| compound | bulk modulus [GPa], experimental |
|---|---|
| Fe3C (zero-pressure value from fit to data up to 73 GPa, 300 K) | 175 |
| Ti (isothermal) | 105 |
| KCl (adiabatic, 298 K) | 18 |
| CaMg(CO3)2 (R-3, dolomite, adiabatic, isotropic average, 298 K) | 95 |
| Fe3C (Pnma, cementite, paramagnetic, equation-of-state fit, 300 K) | 161 |
| Mg0.2Co0.2Ni0.2Cu0.2Zn0.2O (fcc lattice) | 188 |
| Al2O3 (R-3c, corundum, adiabatic, isotropic average, 298 K) | 254 |
| C60 (sc, 236 K) | 9.4 |